## SrCo2P2 (I4/mmm, ThCr2Si2 type, for Sr-P)
Experimental results
bond length: 3.18 Å

## Bi2Mo3O12 (powder, ordered defect scheelite, Mo(3)-O(8) bond, for Mo-O)
Experimental results
bond length: 1.87 Å

## BaPdS2 (Cmcm, BaNiO2 type, for Pd-S)
Experimental results
bond length: 2.365 Å

## Cs3CoCl5 (for Co-Cl)
Experimental results
bond length: 2.263 Å

## NaN3 (rhombohedral, for N-N)
Experimental results
bond length: 1.17 Å

## TlBa1.9(Ca0.95Tl0.05)2Cu3O9 (P4/mmm, Tl-1223, in-plane, central CuO2 layer, for Cu-O, 298 K)
Experimental results
bond length: 1.9265 Å

## Fe4N (γ', face-centre Fe to N, for Fe-N)
Experimental results
bond length: 1.9 Å

## LiP (within helical P chains, for P-P)
Experimental results
bond length: 2.21 Å

## MgPt(CN)4(H2O)4.5 (intra-chain Pt-Pt stacking distance, for Pt-Pt)
Experimental results
bond length: 3.364 Å

## Os (P63/mmc, hcp, average over the 12 near neighbours, for Os-Os)
Experimental results
bond length: 2.7 Å

## Zn3(BO3)2 (C2/c, monoclinic, Zn(1)-O(3), for Zn-O)
Experimental results
bond length: 1.944 Å

## Na2B8O13 (8-coordinate Na site, for Na-O)
Experimental results
bond length: 2.56 Å

## NaAlSi3O8 (P-1, albite, mean of T1m site, for Si-O)
Experimental results
bond length: 1.608 Å

## MoBr3 (orthorhombic RuBr3 type, shorter Mo-Mo distance in chain, for Mo-Mo)
Experimental results
bond length: 2.92 Å

## Li2SiO3 (Cmc21, average to bridging oxygen, for Si-O)
Experimental results
bond length: 1.68 Å

## Si2N2O (longest of three distinct Si-N bonds, for Si-N)
Experimental results
bond length: 1.75 Å

## Cs2Ba(O3)4(NH3)2 (one of two inequivalent O-O bonds, for O-O)
Experimental results
bond length: 1.356 Å

## ScF3 (for Sc-F)
Experimental results
bond length: 2.01 Å

## (NH4)3F(MoO(O2)F4) (Pbca, peroxo oxygen, for Mo-O)
Experimental results
bond length: 1.91 Å

## Th2S3 (Pnma, Sb2S3 type, mean of the nearest Th-S distances, for Th-S)
Experimental results
bond length: 2.9 Å

## AgMo6Te6 (C2/m, shortest, intrachain, for Mo-Te)
Experimental results
bond length: 2.772 Å

## LaPd2As2 (I4/mmm, ThCr2Si2 type, collapsed tetragonal, interlayer As-As distance, for As-As)
Experimental results
bond length: 2.318 Å

## PdAs2 (Pa-3, pyrite type, for Pd-As, 298 K)
Experimental results
bond length: 2.498 Å

## NaNH4SeO4(H2O)2 (II, Se(I)-O4, for Se-O, 148 K)
Experimental results
bond length: 1.639 Å

## BaHCr2PO10(H2O) (Cr(1), non-bridging O, for Cr-O)
Experimental results
bond length: 1.585 Å

## NbS3 (metal-metal distance within pair, paired phase, for Nb-Nb)
Experimental results
bond length: 3.04 Å

## Zn2P2O7 (C2/m, β, thortveitite type, mean over six-coordinated metal site, for Zn-O, 413 K)
Experimental results
bond length: 2.11 Å

## Se (R-3, rhombohedral (Se6 rings), average, for Se-Se)
Experimental results
bond length: 2.356 Å

## Na4FeO4 (average over distorted FeO4 tetrahedron, for Fe-O)
Experimental results
bond length: 1.81 Å

## NaCrSi2O6 (ureyite, clinopyroxene, longest of three Cr-O distances (2x), for Cr-O)
Experimental results
bond length: 2.038 Å

## BaFe12O19 (M-type hexaferrite, Fe 4f2 site to O5, for Fe-O)
Experimental results
bond length: 1.969 Å

## Mg2SiO4 (Pnma, forsterite, mean over Mg(2) octahedron, for Mg-O, 803 K)
Experimental results
bond length: 2.143 Å